{"formula": "Zr (293 K)", "source": "experimental", "density [g/cm³]": 6.504}
{"formula": "K2Cr2O7 (P-1, lopezite, synthetic)", "source": "experimental", "density [g/cm³]": 2.69}
{"formula": "ZrO2 (P21/c, monoclinic)", "source": "experimental", "density [g/cm³]": 5.86}
{"formula": "CaCO3 (aragonite, bulk density of the sample used for sound velocity)", "source": "experimental", "density [g/cm³]": 2.92}